Reported measurements

Na6Ca2Al6Si6O24(SO4)2 (at 589 nm, hauyne) | measured | refractive index 1.502
LiF (at 8000 nm) | measured | refractive index 1.215
Al0.5In0.5P (at 590 nm) | measured | refractive index 3.13
Al6(PO4)5(OH)3(H2O)23 (at 589 nm, vashegyite) | measured | refractive index 1.477